Measured properties

compound & method & refractive index \\
\hline
CaCO3 (at 633 nm, calcite, in the basal plane) & experiment & 1.6557 \\
NaAlSi2O6 (at 589 nm, jadeite, middle principal value) & experiment & 1.645 \\
TiO2 (film, at 550 nm) & experiment & 2.4 \\
ZnS (at 500 nm, cubic -43m) & experiment & 2.42 \\
PbMoO4 (at 589 nm, wulfenite, in the basal plane) & experiment & 2.4 \\
Ba2NaNb5O15 (at 532.1 nm, point group mm2, greatest principal value) & experiment & 2.3673 \\
NH4H2AsO4 (at 300 nm, tetragonal, in the basal plane) & experiment & 1.6401 \\
BaFe3(AsO4)2(OH)5 (R-3m, at 589 nm, dussertite, along c) & experiment & 1.85 \\
NaAl(CO3)(OH)2 (at 589 nm, dawsonite, Montreal natural crystal, middle principal value) & experiment & 1.542 \\
InP (at 826.6 nm) & experiment & 3.456 \\
CdS (at 1000 nm, hexagonal, in the basal plane, 298 K) & experiment & 2.334 \\
Na3VO4(H2O)12 (at 671 nm, in the basal plane) & experiment & 1.504 \\
CaHPO4 (at 589 nm, monetite, middle principal value) & experiment & 1.615 \\
Na0.38K0.008Ca0.612Al1.612Si2.388O8 (at 589 nm, labradorite, natural sample, formula from mol% Ab-An-Or, middle principal value) & experiment & 1.565 \\
LiNbO3 (at 3391.3 nm, congruent composition, absolute index (relative to vacuum), in the basal plane, 293 K) & experiment & 2.1451 \\
CaZn5Fe2(AsO4)6(H2O)14 (at 589 nm, greatest principal value) & experiment & 1.656 \\